Fe3O4 (magnetite, tetrahedral A site, Fe(III), for Fe, 298 K) | measured | hyperfine field 49 T